As measured, LiNO3(H2O)3 (at 589 nm, least principal value) is found to have a refractive index of 1.365.

InP (at 248 nm) was studied experimentally, and its refractive index equals 2.131.

As measured, Ca5(PO4)2SiO4 (at 589 nm, silicocarnotite, least principal value) is found to have a refractive index of 1.632.

As measured, Mg2(UO2)6(SO4)3(OH)10(H2O)16 (at 589 nm, magnesium zippeite, orthorhombic, single value) is found to have a refractive index of 1.75.